Laboratory data

[experimental] Fe0.954Ti0.046 (for Fe, 1273 to 1673 K): activation energy of diffusion = 204.7 kJ/mol
[experimental] Al2O3 (polycrystal, for U, 1623 to 1773 K): activation energy of diffusion = 417 kJ/mol
[experimental] Cu2O (for O): activation energy of diffusion = 164.54 kJ/mol
[experimental] Ta (for C): activation energy of diffusion = 162 kJ/mol
[experimental] BeO (for Be, 1773 to 2273 K): activation energy of diffusion = 223.6 kJ/mol
[experimental] Fe (γ (austenite), for Fe): activation energy of diffusion = 280.1 kJ/mol
[experimental] Ti0.8V0.2 (polycrystal, for U, 1173 to 1673 K): activation energy of diffusion = 164.5 kJ/mol
[experimental] Tl (hcp, self-diffusion, for Tl, in the basal plane): activation energy of diffusion = 94 kJ/mol
[experimental] Cu (for Zn, 914 to 1157 K): activation energy of diffusion = 175.6 kJ/mol
[experimental] Pt (fcc, second term of two-exponential fit, for Pt): activation energy of diffusion = 365 kJ/mol
[experimental] Cu (polycrystal, for Ni): activation energy of diffusion = 231.5 kJ/mol
[experimental] Ti0.869Fe0.131 (for Nb, 1173 to 1373 K): activation energy of diffusion = 234.5 kJ/mol